Experimental results

Measurements on WBe2 yield a melting point of 2250 °C.